composition & method & hyperfine field [kOe] \\
\hline
Fe5C2 (powder, χ-carbide, site II, phase in used catalyst, for Fe, 295 K) & experiment & 214 \\